Measured properties

- HgSe (F-43m, zincblende, approximate): hole mass (experimental) 0.17 m_e
- CuCl (from emission band temperature shift): hole mass (experimental) 2 m_e